Laboratory data

formula & method & diffusion prefactor D0 [cm²/s] \\
\hline
Ni (high-energy term of two-exponential fit, for Ni, 879 to 1673 K) & experiment & 1350 \\
Th (beta, for N, 1723 to 1988 K) & experiment & 0.0032 \\
V (for O) & experiment & 0.003 \\
Ti (Im-3m, polycrystal, β, for Zr, 1193 to 1773 K) & experiment & 0.0047 \\
Pd0.9V0.1 (for T) & experiment & 0.0034 \\
SiO2 (amorphous, fused silica, Ilmenau silica glass, homogeneous region, for Na, 1473 to 1673 K) & experiment & 7.67e-05 \\
Cd (volume diffusion, for Cd) & experiment & 0.1 \\
Ge (for Ga) & experiment & 34 \\
Ti (polycrystal, β, high-activation-energy term of two-exponential fit, for Sn, 1223 to 1873 K) & experiment & 9.5 \\
Ag (for Ag) & experiment & 0.12 \\
Cu (Fm-3m, fcc, for T) & experiment & 0.0061 \\
KCl (for Cl) & experiment & 10 \\